Experiments find that KClO3 (P21/m, at 589 nm, monoclinic, least principal value) has a refractive index of 1.4.
Experiment gives Ag3AsS3 (at 633 nm, trigonal, in the basal plane) a refractive index of 3.
Experiments find that ZnWO4 (at 589.3 nm, least principal value, 298 K) has a refractive index of 2.2.
Experiment gives Mn7Si3O12(OH)2 (P21/c, at 589 nm, leucophoenicite, least principal value) a refractive index of 1.8.
Experiment gives Na2HAsO4(H2O)12 (at 589 nm, monoclinic, greatest principal value) a refractive index of 1.5.
Experiment gives CdS (near the band gap, on its long-wavelength side, 300 K) a refractive index of 2.5.
Experiments find that AsS (α (realgar), greatest principal value) has a refractive index of 2.6.
Experiment gives NH4H2PO4 (at 589 nm, biphosphammite, along c) a refractive index of 1.5.